Reported measurements

In the laboratory, Ag (conductivity, 298 K) shows a resistivity of 1.61 μΩ cm. In the laboratory, Rh (ideal, residual resistivity subtracted, 273 K) shows a resistivity of 4.36 μΩ cm. According to lab measurements, Np (polycrystal, residual resistivity subtracted, 80 K) has a resistivity of 49.8 μΩ cm. According to lab measurements, Ru (hexagonal, along c, 298 K) has a resistivity of 5.7 μΩ cm.